Laboratory data

Pt(OH)4 (O 1s, average of database entries, for O) by measurement -> core-level binding energy 531.3 eV